Reported measurements

NbN (P-6m2, WC type, Nb-rich limit of homogeneity range) was studied experimentally, and its unit cell equals a = 2.95 Å.

AgI (hP4) was studied experimentally, and its unit cell equals a = 4.59 Å.

Ba10(MnO4)6F2 (P63/m, apatite) was studied experimentally, and its unit cell equals a = 10.344 Å, c = 7.864 Å.

As measured, Cu2ZnGeS4 (orthorhombic) is found to have a unit cell of b = 6.47 Å.

As measured, Sn3(OH)2OSO4 (orthorhombic) is found to have a unit cell of b = 13.128 Å.

As measured, LiCl (Fm-3m, NaCl structure, 298 K) is found to have a unit cell of a = 5.14 Å.

MnBi (low-temperature phase (LTP)) was studied experimentally, and its unit cell equals a = 4.285 Å, c = 6.113 Å.

LaFeO3 (powder, orthorhombic perovskite, mechanochemical, uncalcined, defective, La and Fe site occupancy 0.75) was studied experimentally, and its unit cell equals a = 5.556 Å, b = 5.565 Å, c = 7.862 Å.

Pt15Be (hexagonal) was studied experimentally, and its unit cell equals a = 22.13 Å, c = 27.12 Å.

Na (194.4 K) was studied experimentally, and its unit cell equals a = 4.255 Å.

LaMo6Se8 (R-3, rhombohedral, hexagonal axes) was studied experimentally, and its unit cell equals a = 9.52 Å, c = 12 Å.

As measured, SrCs2P2O7 is found to have a unit cell of a = 10.528 Å, b = 6.081 Å, c = 14.766 Å.

Co4(OH)8CoOBr (green cobalt hydroxybromide type) was studied experimentally, and its unit cell equals a = 3.08 Å.

As measured, Rh2MgO4 is found to have a unit cell of a = 8.527 Å.

Ba10(V0.80Mn0.20O4)6F2 (P63/m, apatite) was studied experimentally, and its unit cell equals a = 10.396 Å, c = 7.844 Å.

EuMnO3 (orthorhombic) was studied experimentally, and its unit cell equals a = 5.338 Å.

CuO was studied experimentally, and its unit cell equals b = 3.426 Å.

As measured, Na2LiFeSi6O15 (emeleusite) is found to have a unit cell of a = 10.072 Å, b = 17.337 Å, c = 14.004 Å.

Tl2O3 (cubic) was studied experimentally, and its unit cell equals a = 10.591 Å.

As measured, Al2SiO5 (kyanite) is found to have a unit cell of a = 7.123 Å, b = 7.848 Å, c = 5.564 Å.

As measured, YbSBr (powder, FeOCl type) is found to have a unit cell of a = 5.27 Å, b = 3.97 Å, c = 8.07 Å.

FeB4W2 (Ta3B4 type) was studied experimentally, and its unit cell equals a = 3.11 Å, c = 3.176 Å.

Cu3SbSe4 (I-42m, permingeatite, natural mineral, minor As on Sb site) was studied experimentally, and its unit cell equals a = 5.631 Å, c = 11.23 Å.

NiSe (P63/mmc, β, NiAs type) was studied experimentally, and its unit cell equals a = 3.66 Å, c = 5.33 Å.

As measured, Zn0.94Ni0.01Co0.05O (P63mc, powder, wurtzite, calcined at 1100 C) is found to have a unit cell of c = 5.204 Å.

As measured, YBa2Cu3O7 is found to have a unit cell of a = 3.8 Å, b = 3.88 Å, c = 11.7 Å.

As measured, NpC (Fm-3m, NaCl type, carbide likely carbon-deficient) is found to have a unit cell of a = 5.004 Å.

CdTlSe2 (trigonal (α)) was studied experimentally, and its unit cell equals a = 3.723 Å, c = 7.073 Å.

As measured, Fe3AlN (cubic) is found to have a unit cell of a = 3.797 Å.

As measured, Ca0.922Sr0.078C2O4(H2O) (powder, whewellite) is found to have a unit cell of a = 6.303 Å, b = 14.617 Å, c = 10.148 Å.

As measured, Mg (hcp, 298 K) is found to have a unit cell of a = 3.202 Å, c = 5.199 Å.

As measured, Fe3(PO4)2(H2O)8 (vivianite) is found to have a unit cell of a = 10.034 Å, b = 13.449 Å, c = 4.704 Å.